Laboratory data

Measurements on NaCl (isothermal, 600 K) yield a bulk modulus of 17.7 GPa.
By experiment, one obtains for (HfO2)0.9(Y2O3)0.1 (Fm-3m, fluorite, adiabatic, Hill average from single-crystal constants, 298 K) a bulk modulus of 199.3 GPa.
By experiment, one obtains for MgO (cubic, from single-crystal elastic constants, 293 K) a bulk modulus of 153.3 GPa.
Measurements on MgAl2O4 (Fd-3m, spinel, adiabatic) yield a bulk modulus of 202 GPa.
By experiment, one obtains for Y3Al5O12 (Ia-3d, garnet) a bulk modulus of 186 GPa.
Measurements on Lu (hcp) yield a bulk modulus of 47.6 GPa.
By experiment, one obtains for Ta (Im-3m, bcc, Vinet fit, Ar pressure medium) a bulk modulus of 192 GPa.
Measurements on S yield a bulk modulus of 17.8 GPa.